Measured properties

Experiments find that UO2HPO4(H2O)4 (H-autunite, 298 K) has a formation enthalpy of -829 kcal/mol.
Experiment gives KH (Fm-3m, rock-salt, 298 K) a formation enthalpy of -14 kcal/mol.
Experiments find that B (amorphous, relative to beta crystalline boron, 298.15 K) has a formation enthalpy of 0.9 kcal/mol.
Experiment gives Sb2S3 (violet) a formation enthalpy of -34 kcal/mol.